Laboratory data

compound	electron mass (lab-measured) [m_e]
Cd3(As0.7P0.3)2 (2.7e+18 carriers per cm³, density-of-states, at the Fermi level, not band bottom, 300 K)	0.053
PbS (n-type, average for 1-2e19 cm-3, apparent Faraday mass assuming spherical energy surfaces, 300 K)	0.176
PbTe (2e+17 carriers per cm³, n-type, cyclotron mass at Fermi level, transverse, 4.2 K)	0.0218
GaAs (band edge, 0 K)	0.067
CdS	0.235
HgTe (4.4 K)	0.031
InAs0.3Sb0.7 (n-type; reflectivity, Faraday rotation or electrical, 300 K)	0.0105
Hg0.8025Cd0.1975Te (6.6e+15 carriers per cm³, at Fermi level, degenerate n-type, 4.2 K)	0.0091
InP (density-of-states, 298 K)	0.079
ZnSiP2	0.11
Si (Fd-3m, diamond, density-of-states)	1.062
PbS (band edge, longitudinal, 4 K)	0.105